Values from experiment

## SiO2 (amorphous, fused silica, flame fused quartz, Type II)
Experimental results
Knoop hardness: 580 kgf/mm²

## NdB4 (tetragonal)
Experimental results
Knoop hardness: 1950 kgf/mm²

## UN (100 g load)
Experimental results
Knoop hardness: 455 kgf/mm²

## Sn (body-centred tetragonal)
Experimental results
Knoop hardness: 7 kgf/mm²

## Fe3C (cementite)
Experimental results
Knoop hardness: 1100 kgf/mm²

## ZnSe (polycrystal, hot-pressed)
Experimental results
Knoop hardness: 150 kgf/mm²

## Sn (100 g load, mechanically polished)
Experimental results
Knoop hardness: 7.1 kgf/mm²

## KNbO3
Experimental results
Knoop hardness: 500 kgf/mm²

## B (R-3m, β-rhombohedral, 100 g load)
Experimental results
Knoop hardness: 2410 kgf/mm²

## Y2O3 (ceramic, 100 gf load, dense hot-pressed, grain size about 1 um, 298 K)
Experimental results
Knoop hardness: 900 kgf/mm²

## NbB2 (100 g load, 294 K)
Experimental results
Knoop hardness: 2500 kgf/mm²

## Ta2C (approximate value)
Experimental results
Knoop hardness: 1000 kgf/mm²

## Al2O3 (R-3c, corundum)
Experimental results
Knoop hardness: 2100 kgf/mm²

## Ge (Fd-3m, diamond, 300 K)
Experimental results
Knoop hardness: 780 kgf/mm²

## SiC (100 g load, average)
Experimental results
Knoop hardness: 2500 kgf/mm²

## TlBr (Pm-3m, CsCl type)
Experimental results
Knoop hardness: 12 kgf/mm²